By experiment, one obtains for GaAs (donor, approximate, for Si) a defect level below the conduction band of 6 meV.
By experiment, one obtains for GaN (donor, Ga site, freestanding GaN substrate, for Si) a defect level below the conduction band of 30.18 meV.